Experiments find that BeO (ceramic, 99.5% pure, density 2.86 g/cm3) has a transverse speed of sound of 6750 m/s.

Experiment gives BiCuSeO (P4/nmm, 298 K) a transverse speed of sound of 1900 m/s.

Experiment gives SiO2 (along x axis, polarized 58.5 deg to z, along a) a transverse speed of sound of 3300 m/s.

Experiments find that K0.8Na0.2NbO3 ([001]C-poled, polarised perpendicular to poling (c66), along [100]) has a transverse speed of sound of 4370 m/s.

Experiments find that LiNbO3 (quasi-transverse, piezoelectrically stiffened, along Y+163° cut normal) has a transverse speed of sound of 4560 m/s.

Experiments find that Ca3TaGa3Si2O14 (langasite type, pure shear, displacement along X, along Y axis [10-10]) has a transverse speed of sound of 3093 m/s.

Experiments find that Cu (293 K) has a transverse speed of sound of 2325 m/s.

Experiment gives CaCO3 (R-3c, calcite, average over directions) a transverse speed of sound of 3400 m/s.